For InMo3Se3, the band gap is zero. In2O3 is known to have a band gap of about 2.8 eV.